Researchers measured BeAl2O4 (Pnma, chrysoberyl) and found that its heat of fusion is 176 kJ/mol.
When Bi2Te3 is measured, the heat of fusion is 119.7 kJ/mol.
When Bi2O3 (cubic) is measured, the heat of fusion is 16.33 kJ/mol.
Researchers measured PbO (massicot) and found that its heat of fusion is 25.52 kJ/mol.
When CsBF4 is measured, the heat of fusion is 19.2 kJ/mol.
Researchers measured U and found that its heat of fusion is 9.1 kJ/mol.
Researchers measured V and found that its heat of fusion is 21.5 kJ/mol.
Researchers measured SiO2 (cristobalite) and found that its heat of fusion is 8.9 kJ/mol.
Researchers measured BaI2 and found that its heat of fusion is 26.5 kJ/mol.
Researchers measured La2O3 and found that its heat of fusion is 75.36 kJ/mol.
When Bi2Se3 is measured, the heat of fusion is 86.6 kJ/mol.
Researchers measured Cs2SO4 and found that its heat of fusion is 40.17 kJ/mol.
Researchers measured GaI3 and found that its heat of fusion is 13 kJ/mol.
When CsNO3 (cubic) is measured, the heat of fusion is 13.6 kJ/mol.
When Li2Si2O5 is measured, the heat of fusion is 53.81 kJ/mol.
Researchers measured Al2O3 (approximate) and found that its heat of fusion is 109 kJ/mol.
When K2O is measured, the heat of fusion is 32.7 kJ/mol.
When Fe3C is measured, the heat of fusion is 51.59 kJ/mol.
When Bi (rhombohedral) is measured, the heat of fusion is 10.8 kJ/mol.
Researchers measured LiBr and found that its heat of fusion is 18 kJ/mol.
Researchers measured NbO2 (tetragonal) and found that its heat of fusion is 92 kJ/mol.
When NaCl is measured, the heat of fusion is 27.7 kJ/mol.
Researchers measured PF5 and found that its heat of fusion is 12 kJ/mol.
Researchers measured Ca (bcc) and found that its heat of fusion is 8.5 kJ/mol.
Researchers measured NbO2 and found that its heat of fusion is 92.05 kJ/mol.
When K2O is measured, the heat of fusion is 28.5 kJ/mol.
When NaPb is measured, the heat of fusion is 16.7 kJ/mol.
When CaC2 is measured, the heat of fusion is 32 kJ/mol.
Researchers measured GaI3 and found that its heat of fusion is 22 kJ/mol.
Researchers measured Gd and found that its heat of fusion is 9.81 kJ/mol.
When Hg (solid) is measured, the heat of fusion is 2.292 kJ/mol.
When PuCl3 (P63/m) is measured, the heat of fusion is 63.6 kJ/mol.